Experiment gives Te (hexagonal, helical chains, 295 K) a unit cell of a = 4.45 Å, c = 5.95 Å.

Experiments find that NaAlSiO4 (high carnegieite, 1023 K) has a unit cell of a = 7.33 Å.

Experiments find that SiO2 (silicalite, orthorhombic) has a unit cell of a = 20.07 Å, b = 19.92 Å, c = 13.42 Å.

Experiments find that Al3Ti (I4/mmm, tetragonal) has a unit cell of c = 8.61 Å.

Experiment gives PbZr0.6Ti0.4O3 (R3c, powder, rhombohedral perovskite, hexagonal axes, 9 K) a unit cell of a = 5.76 Å, c = 14.25 Å.

Experiments find that Rh0.397Mn0.603 (Pm-3m, β (CsCl type), quenched from 800 °C) has a unit cell of a = 3.04 Å.

Experiment gives U (α, 298 K) a unit cell of a = 2.85 Å, b = 5.87 Å, c = 4.95 Å.

Experiment gives Cs2NaPrCl6 (Fm-3m, cubic elpasolite, 300 K) a unit cell of a = 10.91 Å.

Experiments find that MnTiO3 (II, 298 K) has a unit cell of a = 5.21 Å, c = 13.7 Å.

Experiments find that Rh(NH3)5Cl3 has a unit cell of a = 13.4 Å.

Experiment gives Ca6Si2(OH)12(CO3)2(SO4)2(H2O)24 (P63, thaumasite) a unit cell of a = 11.05 Å, c = 10.41 Å.

Experiments find that BaBe2(PO4)2 (P6/mmm, minjiangite) has a unit cell of a = 5.03 Å, c = 7.47 Å.

Experiment gives B2Se3 (monoclinic) a unit cell of a = 4.06 Å, c = 10.43 Å.

Experiments find that Rh17Ge22 (tetragonal, Nowotny chimney-ladder) has a unit cell of c = 78.45 Å.

Experiment gives Dy2O3 (cubic, precipitate in Ti alloy) a unit cell of a = 10.65 Å.

Experiments find that CaZn5 (P6/mmm, D2d) has a unit cell of a = 5.37 Å.

Experiment gives Pt2Sn3 (P63/mmc, D5b) a unit cell of a = 4.33 Å, c = 12.96 Å.

Experiment gives PrB4 (P4/mbm, tetragonal, UB4 type) a unit cell of a = 7.2 Å, c = 4.11 Å.

Experiment gives SrGa2S4 (powder, orthorhombic) a unit cell of a = 20.86 Å, b = 20.51 Å, c = 12.21 Å.

Experiment gives KC16 (~A9) a unit cell of a = 4.94 Å, c = 17.45 Å.

Experiments find that Pt3Sn (Pm-3m, L1_2) has a unit cell of a = 4 Å.

Experiments find that NiCr2O4 (Fd-3m, H1_1 (spinel type)) has a unit cell of a = 8.32 Å.

Experiments find that Hf0.966Zr0.034TiO4 (ceramic, low-temperature form, slowly cooled from 1200 C) has a unit cell of a = 4.75 Å, b = 5.56 Å, c = 5.05 Å.

Experiment gives Mn1.368Fe1.632O4 (Fd-3m, spinel, 1523 K) a unit cell of a = 8.62 Å.